Values from experiment

- PbSO3: unit cell (lab-measured) a = 7.9 Å, b = 5.49 Å, c = 6.8 Å
- TlCu5Se3 (P42/mnm): unit cell (lab-measured) a = 12.9 Å, c = 3.97 Å
- FeS2 (marcasite): unit cell (lab-measured) a = 4.44 Å, b = 5.42 Å, c = 3.39 Å
- Li0.2Co0.8O: unit cell (lab-measured) a = 8.35 Å
- BaBi10B6O25 (powder, orthorhombic): unit cell (lab-measured) a = 6.43 Å, b = 11.76 Å, c = 30 Å
- SrO (Fm-3m, rock-salt): unit cell (lab-measured) a = 5.15 Å
- MoO3 (hexagonal, metastable): unit cell (lab-measured) a = 10.53 Å, c = 14.88 Å
- Ag2S (hi-argentite (I), cubic, 873 K): unit cell (lab-measured) a = 6.27 Å
- Sm4.667S(SiO4)3: unit cell (lab-measured) a = 9.75 Å, c = 6.76 Å
- Ca10(PO4)6F1.6(OH)0.4 (powder, apatite): unit cell (lab-measured) a = 9.41 Å, c = 6.89 Å
- CdTiO3: unit cell (lab-measured) a = 5.35 Å, b = 7.62 Å, c = 5.42 Å
- UCo (UCo type, bcc): unit cell (lab-measured) a = 6.36 Å
- Y6WO12 (Fm-3m): unit cell (lab-measured) a = 5.28 Å
- Pb2Au (I4/mcm, CuAl2 type (C16)): unit cell (lab-measured) a = 7.31 Å, c = 5.64 Å
- LiAlSi4O10 (petalite, monoclinic): unit cell (lab-measured) a = 11.76 Å, b = 5.14 Å, c = 7.62 Å
- Ni6S5 (γ (high-temperature modification), orthorhombic): unit cell (lab-measured) a = 11.24 Å, b = 16.59 Å, c = 3.28 Å
- K3Mn(CN)6 (MDO1 orthorhombic, Pnca setting, crystals show stacking disorder): unit cell (lab-measured) a = 13.53 Å, b = 10.5 Å, c = 8.44 Å
- NaSi7O13(OH)3(H2O)3 (magadiite, natural, tetragonal indexing): unit cell (lab-measured) a = 12.62 Å, c = 15.57 Å
- SiP2O7 (Pa-3, K6_1 type): unit cell (lab-measured) a = 7.48 Å
- ((NH3)3Co(OH)2(CO3)Co(NH3)3)SO4(H2O)5: unit cell (lab-measured) a = 6.69 Å, b = 11.29 Å, c = 11.82 Å
- SiC (2H): unit cell (lab-measured) a = 3.08 Å, c = 5.05 Å
- NbO2 (I41/a, low-temperature tetragonal, 298 K): unit cell (lab-measured) a = 13.7 Å, c = 5.99 Å
- Yb0.19Co4Sb12 (Im-3, polycrystal, skutterudite): unit cell (lab-measured) a = 9.05 Å
- MnSe (Fm-3m, NaCl type (B1)): unit cell (lab-measured) a = 5.45 Å